{"formula": "TmVO3 (distorted perovskite, G-type V order)", "source": "measured", "magnetic order": "antiferromagnetic"}
{"formula": "Ba3Cu2Fe24O41 (Z-type hexagonal ferrite)", "source": "measured", "magnetic order": "ferrimagnetic"}
{"formula": "UP0.75S0.25 (Fm-3m, rocksalt, type IA, below 20 K)", "source": "measured", "magnetic order": "antiferromagnetic"}
{"formula": "LaVO3 (perovskite, canted)", "source": "measured", "magnetic order": "antiferromagnetic"}